Measured properties

| composition | band gap [eV], experimental |
|---|---|
| Rb2Sn2S8 (α, monoclinic) | 2.16 |
| GaN (cubic, cathodoluminescence) | 3.31 |
| Tl2S5 | 1.5 |
| WO3 (n-type electrode) | 2.7 |
| Fe2O3 (R-3c, corundum, indirect, photoelectrolysis quantum efficiency) | 1.85 |
| Ga2Te3 | 1.3 |
| ZnTe (298 K) | 2.28 |
| HfSe2 (1T, indirect) | 1.1 |
| V5O9 (insulating phase, below metal-insulator transition) | 0.2 |
| CdTe (film, electrodeposited) | 1.47 |
| GaAs (F-43m, zincblende, 300 K) | 1.42 |
| Cu2MnGeS4 | 2.21 |
| Cd0.95Mn0.05Se (approximate, n-type, low temperature) | 1.9 |
| GaAs (substrate of laser structure, surface photovoltage spectroscopy, 298 K) | 1.42 |
| Sn0.9In0.1S (nominal composition, 5 at% In, 298 K) | 1.09 |
| PbBi2Nb1.9W0.1O9 (Aurivillius, n-type, W-doped) | 2.75 |
| CuInSe2 (direct, 100 K) | 0.98 |
| SnO2 (direct, 298 K) | 3.7 |
| GaN (P63mc, wurtzite, direct, 0 K) | 3.51 |
| BaTiO3 (approximate) | 3.0 |
| Cu2O (film, anodic passive film on the metal) | 1.8 |
| ZnS (F-43m, zincblende, direct) | 3.77 |
| ZnS (hexagonal, direct) | 3.7 |
| GaAs (300 K) | 1.43 |
| CrOCl | 3.2 |
| AlSb (indirect, Γ to X, 300 K) | 1.61 |
| GaAs (direct, recommended value) | 1.42 |
| AlF3 (amorphous, film) | 11.0 |
| ZnTe (intrinsic, 300 K) | 2.26 |
| Fe2O3 (R-3c, hematite (α), approximate value) | 2.2 |
| Mg2Sn (value for 0 K, electrical measurements, 0 K) | 0.33 |
| Mg2Sn (Fm-3m, CaF2 type, indirect, electrical conductivity vs temperature) | 0.36 |